Experimental results

formula, source, defect level below the conduction band [eV]
"RbCl (thermal ionization energy of F' centre, from thermal lifetime, for F' centre (anion vacancy with two electrons))", experimental, 0.28
"Si (deep donor E3', bond-centred hydrogen, for H)", experimental, 0.16
"Ge (negatively charged vacancy, for vacancy)", experimental, 0.54
"Si (acceptor, (0/-), A-centre, for vacancy-oxygen pair)", experimental, 0.17
"Si (acceptor, 2-/- transition, {110} planar configuration, for trivacancy)", experimental, 0.36
"GaAs (donor, shallow, for Ge)", experimental, 0.006
"AgCl (donor E', thermal activation energy, chalcogenide ion presumed on halide site, for S)", experimental, 0.09
"Si (acceptor, for Ag)", experimental, 0.593
"Si (shallow donor, for Li)", experimental, 0.033
"Si (double acceptor, --/- transition, carbon-implanted n-type, for divacancy)", experimental, 0.23
"Si (donor, for SiO4 oxygen thermal donor complex)", experimental, 0.16
Si (for Sb), experimental, 0.039
"Si (charge transition (=/-), NPN transistor, after 20 MeV Br ion irradiation, for divacancy)", experimental, 0.224
"SiC (P63mc, 4H, acceptor, for Ti)", experimental, 0.12
"GaAs (for Cr, 296 K)", experimental, 0.66
"GaP (F-43m, donor, for Si)", experimental, 0.085
"Si (double acceptor, charge transition 2-/-, for divacancy)", experimental, 0.23
"Si (donor, ++/0 as printed, for sulfur pair S2)", experimental, 0.37
"GaAs (F-43m, zincblende, donor, for Te)", experimental, 0.0058
"Si (double donor, neutral charge state, substitutional, from electron emission and capture data, for S)", experimental, 0.319
"ZnS (Eu 2+/3+ level, thermal ionisation energy, for Eu)", experimental, 2.25
"Si (acceptor, -/0, for Ti)", experimental, 0.09
"Ge (donor, for O)", experimental, 0.01
"CdS (donor, on S site, approximate value, for Cl)", experimental, 0.03
"SiC (P63mc, 4H, deep level, single donor (+|0), earlier assigned as acceptor (0|-), for W)", experimental, 1.43
"Si (electron- or gamma-irradiated, for divacancy)", experimental, 0.21
"Ge (double donor, neutral charge state, for Se)", experimental, 0.268
"SiC (4H, P1 centre, tentative assignment, from gap minus 2.11 eV threshold, for carbon antisite-vacancy pair, 77 K)", experimental, 1.15
"Ge (donor, thermal ionisation energy, for Sb)", experimental, 0.0096
"GaAs (simple donor, for Si)", experimental, 0.006
"Si (electron-irradiated silicon, for A center (oxygen-containing defect))", experimental, 0.17
"SiC (6H, R centre, for carbon vacancy)", experimental, 1.25